{"formula": "UBe12.99Al0.01 (annealed)", "source": "lab-measured", "unit cell": "a = 10.256 Å"}
{"formula": "HBr (IV, 85 K)", "source": "lab-measured", "unit cell": "a = 5.462 Å, b = 5.643 Å, c = 6.111 Å"}
{"formula": "LiTaO3 (trigonal)", "source": "lab-measured", "unit cell": "a = 5.154 Å, c = 13.783 Å"}
{"formula": "GdAl2 (Fd-3m, Cu2Mg type)", "source": "lab-measured", "unit cell": "a = 7.9 Å"}
{"formula": "AuCd (β (low temperature phase))", "source": "lab-measured", "unit cell": "a = 4.765 Å, b = 3.154 Å, c = 4.864 Å"}
{"formula": "SiP2O7 (BI, hexagonal)", "source": "lab-measured", "unit cell": "a = 8.18 Å, c = 11.85 Å"}
{"formula": "LiTbS2 (Fm-3m, NaCl type, disordered cations)", "source": "lab-measured", "unit cell": "a = 5.505 Å"}
{"formula": "AlPO4 (AlPO4-8 (AET))", "source": "lab-measured", "unit cell": "a = 33.29 Å, b = 14.76 Å, c = 8.257 Å"}
{"formula": "Mg6Cr2(OH)16Cl2(H2O)4 (R-3m, woodallite)", "source": "lab-measured", "unit cell": "a = 3.102 Å, c = 24.111 Å"}
{"formula": "Al2O3 (θ, monoclinic)", "source": "lab-measured", "unit cell": "a = 11.24 Å, c = 11.74 Å"}
{"formula": "Rb0.27MoO3", "source": "lab-measured", "unit cell": "a = 7.321 Å, c = 7.683 Å"}
{"formula": "Ru2Si3 (orthorhombic, Pnca setting)", "source": "lab-measured", "unit cell": "a = 5.53 Å, b = 11.06 Å, c = 8.952 Å"}